compound & method & melting point [°C] \\
\hline
Nb (bcc) & experiment & 2470 \\